Measured properties

Pu (273 to 373 K) | lab-measured | linear thermal expansion coefficient 50.8 10⁻⁶/K
Ga2O3 (β, above room temperature, relative to room temperature, along [100]) | lab-measured | linear thermal expansion coefficient 1.54 10⁻⁶/K
SiO2 (α quartz, in the basal plane) | lab-measured | linear thermal expansion coefficient 14.3 10⁻⁶/K
SiO2 (amorphous, glass, below Tg, 300 to 500 K) | lab-measured | linear thermal expansion coefficient 0.5 10⁻⁶/K